Measured properties

[experimental] Sn (cast): Poisson's ratio = 0.357
[experimental] CaSO4(H2O)2 (gypsum): Poisson's ratio = 0.285